Laboratory data

## Sc0.13Mn0.87B2 (P6/mmm, 298 K)
Experimental results
unit cell: a = 3.016 Å, c = 3.035 Å

## HoNi0.4Ge1.6 (P6/mmm, AlB2 type)
Experimental results
unit cell: a = 4.08 Å, c = 3.958 Å

## TmBa2Cu4O8 (124)
Experimental results
unit cell: a = 3.827 Å, b = 3.864 Å, c = 27.18 Å

## YBa2Cu3O7 (ceramic, orthorhombic, oxygen-deficient O7-x)
Experimental results
unit cell: a = 3.822 Å, b = 3.891 Å, c = 11.677 Å

## Rb2MnF6 (Fm-3m, powder, cubic, K2PtCl6 type)
Experimental results
unit cell: a = 8.43 Å

## Cu2ZnSiS4 (orthorhombic)
Experimental results
unit cell: c = 6.135 Å

## K7.2Tm3.6(SO4)9 (powder, monoclinic, unique axis c)
Experimental results
unit cell: a = 13.284 Å, b = 18.087 Å, c = 13.26 Å

## La0.5Tb1.5PbSi2S8 (trigonal)
Experimental results
unit cell: a = 8.901 Å, c = 26.296 Å

## LaCo4Sb10Sn2 (Im-3, filled skutterudite)
Experimental results
unit cell: a = 9.091 Å

## ZrB2 (P6/mmm, AlB2 type)
Experimental results
unit cell: a = 3.167 Å

## Bi2MoO6 (koechlinite)
Experimental results
unit cell: a = 5.502 Å, b = 16.213 Å, c = 5.483 Å

## K2PdAs2 (orthorhombic)
Experimental results
unit cell: a = 6.536 Å, b = 14.121 Å, c = 6.025 Å

## DyCl3 (monoclinic)
Experimental results
unit cell: a = 6.91 Å, b = 11.94 Å, c = 6.4 Å

## AgLa3SiS7 (hexagonal)
Experimental results
unit cell: a = 10.39 Å

## Ca (Im-3m, γ (bcc), above 464 C)
Experimental results
unit cell: a = 4.477 Å

## B10H14 (orthorhombic)
Experimental results
unit cell: a = 7.225 Å, b = 10.44 Å, c = 5.68 Å